Laboratory data

Cr (bcc, sublimation enthalpy, 298 K) by measurement -> cohesive energy 4.04 eV per atom
Mo (tabulated as surface binding energy, taken equal to cohesive energy) by measurement -> cohesive energy 6.82 eV per atom
Au by measurement -> cohesive energy 3.7933 eV per atom
Mn (standard sublimation enthalpy) by measurement -> cohesive energy 2.94 eV per atom
W (bcc) by measurement -> cohesive energy 8.9 eV per atom
Ba (sublimation enthalpy to monatomic gas, 298 K) by measurement -> cohesive energy 1.76 eV per atom
ZnCl2 by measurement -> cohesive energy 2.67 eV per atom
CaH2 by measurement -> cohesive energy 2.75 eV per atom
Bi2Se3 by measurement -> cohesive energy 2.62 eV per atom
C (heat of sublimation at 298 K, 298 K) by measurement -> cohesive energy 7.42 eV per atom
Al (0 K) by measurement -> cohesive energy 3.2 eV per atom
NiCl2 by measurement -> cohesive energy 3.37 eV per atom
Ar (fcc, low temperature) by measurement -> cohesive energy 0.08 eV per atom
U (orthorhombic) by measurement -> cohesive energy 5.55 eV per atom
Y (standard sublimation enthalpy) by measurement -> cohesive energy 4.4 eV per atom
Ga (orthorhombic) by measurement -> cohesive energy 2.81 eV per atom